Reported measurements

Experiment gives Tm2SiO5 (B2/b setting) a unit cell of a = 14.302 Å, b = 10.313 Å, c = 6.662 Å. Experiments find that PbGeS3 (monoclinic) has a unit cell of c = 6.88 Å. Experiment gives Hf3As2 (anti-Sb2S3 type) a unit cell of a = 10.436 Å, b = 3.652 Å, c = 10.146 Å. Experiments find that Ga3Ni3Zn (Ia-3d, Ga4Ni3 type) has a unit cell of a = 11.43 Å. Experiment gives SiO2 (P41212, α-cristobalite) a unit cell of a = 4.98 Å, c = 6.95 Å. Experiments find that BaMgSiO4 (P63, powder, stuffed tridymite derivative) has a unit cell of a = 9.123 Å, c = 8.75 Å. Experiments find that TiO2 (TiO2 II, high-pressure phase (40 kbar, 450 C)) has a unit cell of b = 5.497 Å, c = 4.939 Å. Experiments find that Pt(NH3)4PtCl4 (P4/mnc, Magnus green salt, tetragonal) has a unit cell of a = 9.03 Å, c = 6.49 Å. Experiments find that C3.4Co3W10 (P63/mmc, powder, x) has a unit cell of a = 7.83 Å, c = 7.836 Å. Experiment gives MgCu0.9Al1.1 (P63/mmc, C36) a unit cell of a = 5.09 Å, c = 16.57 Å. Experiments find that MgCuSb (C1 type (fluorite-like)) has a unit cell of a = 6.15 Å. Experiments find that Sc2FeRu4.05Ir0.95B2 (P4/mbm, 298 K) has a unit cell of a = 9.329 Å, c = 3.01 Å.